CaTa2O6 is a wide-gap material with a band gap of 4.0 eV.

KH2PO4 is an insulator with a band gap of 7.0 eV.